FeSi2 is a semiconductor whose band gap is around 0.85 eV.

Another example is CrSi2, with a band gap of 0.35 eV.

For LaPt2Si2, the band gap is zero.

What is the band gap of CePtSi2? It has none, as it is a metal.